Values from experiment

When SrTiO3 (film, at 1 kHz, zero bias, 2.5 um film, 298 K) is measured, the static permittivity is 300.
When SrZrO3 (film, epitaxial film, 298 K) is measured, the static permittivity is 25.
When NH4H2AsO4 (constant strain (clamped), in the basal plane) is measured, the static permittivity is 74.
When CaMgSi2O6 (ceramic, at 1 MHz, 93.5% dense, not porosity corrected) is measured, the static permittivity is 9.11.
When SrSe is measured, the static permittivity is 8.5.
Researchers measured Ba4SrNb4O15 (ceramic, at microwave frequencies) and found that its static permittivity is 48.
When Si3N4 (amorphous, film, rf-sputtered, highest reported value) is measured, the static permittivity is 8.5.
Researchers measured CaSO4(H2O)2 (component 11, 298 K) and found that its static permittivity is 5.1.
Researchers measured BaSO4 (baryte, along b) and found that its static permittivity is 12.2.
When TiO2 (tetragonal, at 9 GHz, in the basal plane) is measured, the static permittivity is 91.
When SiC (α) is measured, the static permittivity is 10.3.
When Pb(Zr0.4Ti0.6)O3 (film, epitaxial film on SrTiO3 (100), zero DC bias, 17 kHz, along c) is measured, the static permittivity is 170.
When CaMg(CO3)2 (dolomite, in the basal plane) is measured, the static permittivity is 7.8.
When SiC (P63mc, 6H, 300 K) is measured, the static permittivity is 9.66.
Researchers measured ZnO (P63mc, film, wurtzite, along c) and found that its static permittivity is 10.9.
When ZnO (P63mc, wurtzite, constant strain, along c) is measured, the static permittivity is 8.45.